Measured properties

compound, source, melting point [°C]
PuC (incongruent), experimental, 1660
(NPF2)8 (cyclic octamer), experimental, -16.9
As, experimental, 813.8
"TlCl3 (C2/m, monoclinic)", experimental, 155
"SrTiO3 (Pm-3m, cubic perovskite)", experimental, 2080
NbO, experimental, 1936
MgO (approximate), experimental, 2830
ZrN (approximate), experimental, 2980
"Cu2MnSnSe4 (tetragonal, congruent)", experimental, 694
"Pd (early 1900s temperature scale, before ITS-1927)", experimental, 1549.2
S (S12 rings), experimental, 148
Cs2HfF6 (incongruent), experimental, 632
BrF (solid), experimental, -33
PF(NCO)2, experimental, -55
Ba4Ti13O30, experimental, 1360
Ag6Si2S7 (congruent), experimental, 750